{"formula": "Na2S(H2O)5.5", "source": "experimental", "melting point [°C]": 98}
{"formula": "Ca(NO3)2(H2O)4 (P21/c, monoclinic)", "source": "experimental", "melting point [°C]": 43}
{"formula": "Ni3P (approximate value)", "source": "experimental", "melting point [°C]": 960}
{"formula": "Ba2ZnF6 (incongruent)", "source": "experimental", "melting point [°C]": 795}
{"formula": "KAlSiO4 (kalsilite, congruent)", "source": "experimental", "melting point [°C]": 1800}
{"formula": "Bi2Te3", "source": "experimental", "melting point [°C]": 586}
{"formula": "ZnSc2S4 (Fd-3m, spinel)", "source": "experimental", "melting point [°C]": 1750}
{"formula": "Cr2O3 (volatilizes)", "source": "experimental", "melting point [°C]": 2280}
{"formula": "CsBa2I5 (P21/c, congruent)", "source": "experimental", "melting point [°C]": 610}
{"formula": "Bi2O3 (δ)", "source": "experimental", "melting point [°C]": 825}
{"formula": "RuO4 (yellow form)", "source": "experimental", "melting point [°C]": 26}
{"formula": "P (violet)", "source": "experimental", "melting point [°C]": 592}
{"formula": "FeBr2 (hexagonal)", "source": "experimental", "melting point [°C]": 691}
{"formula": "In (IPTS-68 scale)", "source": "experimental", "melting point [°C]": 157}
{"formula": "TaF5 (MoF5 type)", "source": "experimental", "melting point [°C]": 97}
{"formula": "Ag(SbF6)2 (powder, white diamagnetic form, approximate)", "source": "experimental", "melting point [°C]": 180}
{"formula": "Sr2Si (approximate)", "source": "experimental", "melting point [°C]": 1010}
{"formula": "TlI", "source": "experimental", "melting point [°C]": 442}
{"formula": "GaP (under 32 atm vapour pressure)", "source": "experimental", "melting point [°C]": 1460}
{"formula": "Ca3MgSi2O8 (merwinite)", "source": "experimental", "melting point [°C]": 1570}
{"formula": "Al2O3 (α)", "source": "experimental", "melting point [°C]": 2030}
{"formula": "CeBe13", "source": "experimental", "melting point [°C]": 1720}
{"formula": "Li3N", "source": "experimental", "melting point [°C]": 813}
{"formula": "Na3MnF6", "source": "experimental", "melting point [°C]": 800}
{"formula": "TaB2 (melting or dissociation, not distinguished)", "source": "experimental", "melting point [°C]": 3100}
{"formula": "CaYb2F8", "source": "experimental", "melting point [°C]": 1050}
{"formula": "AmI3 (orthorhombic, approximate)", "source": "experimental", "melting point [°C]": 950}
{"formula": "H2O (ice I, triple point with liquid and vapor)", "source": "experimental", "melting point [°C]": 0.01}
{"formula": "H3PO4", "source": "experimental", "melting point [°C]": 42}
{"formula": "Ag1.75InSb5.75Se11 (monoclinic, congruent, approximate)", "source": "experimental", "melting point [°C]": 581}
{"formula": "NaVO3", "source": "experimental", "melting point [°C]": 636}
{"formula": "Pt2Ge3 (incongruent, peritectic)", "source": "experimental", "melting point [°C]": 900}